RbTa3O8 (R-3m, rhombohedral) | lab-measured | unit cell a = 7.486 Å, c = 43.02 Å
TiBe2 (Fd-3m, MgCu2 type) | lab-measured | unit cell a = 6.451 Å